Measured properties

Task: give the experimental result for Zr (298 K).
Answer: Young's modulus 97.6 GPa

Q: What Young's modulus has been measured for Mg3Si2O5(OH)4 (chrysotile, asbestos fibre)?
A: 165 GPa.

Q: What Young's modulus has been measured for TiO2 (P42/mnm, polycrystal, rutile, 298 K)?
A: 284.2 GPa.

Task: give the experimental result for Si (film, CVD polysilicon).
Answer: Young's modulus 165 GPa